Measured properties

According to lab measurements, CrCl2 has a density of 2.93 g/cm³.
According to lab measurements, Pb27Al1.6Mn0.4(Si6O15)2(SO4)2O10(OH)24 (hexagonal) has a density of 6.37 g/cm³.
In the laboratory, AlPO4 (berlinite (trigonal), from lattice parameters) shows a density of 2.63 g/cm³.
According to lab measurements, CuGaS2 (gallite) has a density of 4.2 g/cm³.
According to lab measurements, U4Mo7O32(H2O)20 (amorphous, moluranite) has a density of 4 g/cm³.
According to lab measurements, Ni2Al3 has a density of 4.787 g/cm³.
In the laboratory, TiOBr (Pmmn, orthorhombic) shows a density of 4.24 g/cm³.
According to lab measurements, Ni11As8 (P41212, maucherite, natural mineral) has a density of 8 g/cm³.
In the laboratory, ZnO (theoretical (fully dense)) shows a density of 5.61 g/cm³.
According to lab measurements, Na2ZnSn2S6 (orthorhombic, from X-ray cell) has a density of 3.231 g/cm³.
In the laboratory, KCl (Fm-3m, sylvite, from specific gravity) shows a density of 1.99 g/cm³.
In the laboratory, Na0.8Ca0.2Al1.2Si2.8O8 (oligoclase (plagioclase, triclinic)) shows a density of 2.66 g/cm³.